Values from experiment

compound, source, refractive index
"ZnSO4 (at 589 nm, middle principal value)", experimental, 1.669
"MgSO4(H2O) (C2/c, at 589 nm, kieserite, least principal value)", experimental, 1.523
"NaCaAlF6(H2O) (at 589 nm, thomsenolite, middle principal value)", experimental, 1.414
"InP (F-43m, sphalerite, average between LO phonon and gap (n infinity), 298 K)", experimental, 3.09
"K2AlSO4F3 (at 589 nm, only one index listed)", experimental, 1.445
"KFe2.25Mg0.75AlSi3O10(OH)2 (at 589 nm, biotite, greatest principal value, 298 K)", experimental, 1.659
"Na2Ce(SO4)3(H2O)3 (at 589 nm, least principal value)", experimental, 1.65
"TaN (film, at 632.8 nm)", experimental, 3.343
"ZrO2 (film, at 550 nm, substrate at 30 C)", experimental, 1.97
"SrAl3(PO4)2(OH)5(H2O) (at 589 nm, goyazite)", experimental, 1.6397
"Ge2Sb2.5Te5 (amorphous, film, at 650 nm)", experimental, 4.21
"(NH4)2MoO3F2 (at 589 nm, greatest principal value)", experimental, 1.886